Values from experiment

| compound | Young's modulus [GPa], measured |
|---|---|
| TiAl (P4/mmm, L1_0, 298 K) | 173 |
| Ti2AlC0.5N0.5 | 290 |
| Fe (300 K) | 210.4 |
| Ti2AlN (211 MAX phase) | 277 |
| Si3N4 (ceramic, hot-pressed with 8 mol% Y2O3, 1 mol% ZrO2, 1 mol% Al2O3) | 320 |
| Sb | 54.7 |
| BaTiO3 (ceramic, poled piezoelectric ceramic) | 92 |
| Cu (along [001]) | 66.7 |
| Si (film, LPCVD polysilicon, 0.33 um thick, CMOS) | 168 |
| ZnO (polycrystal, 298 K) | 125 |
| Pd77.5Cu6Si16.5 (amorphous) | 94.5 |
| Cu0.854Zn0.146 (polycrystal, α (fcc), nominal composition, converted from wt% Zn) | 122 |
| Al2O3 (ceramic, porosity below 2%) | 416 |
| AgGaS2 | 52 |
| Y1.82Th0.09O2.91 (ceramic, single-phase Y2O3 + 9 mol% ThO2, under 1% porosity, 673 K) | 166.4 |
| KPb2Cl5 (P21/c, E1, approximate) | 29.9 |
| SiC (F-43m, 3C, 298 K) | 433 |
| Al (polycrystal, isotropic polycrystal) | 70 |
| SiC (373 K) | 400 |
| W (bcc) | 420 |
| Al2O3 (R-3c, sapphire, along 75 deg from c) | 386 |
| SiC (ceramic, hot pressed, grade SiC-SC-1RN) | 431 |
| BaTiO3 (ceramic, poled) | 110 |
| Cu (electrodeposit) | 117 |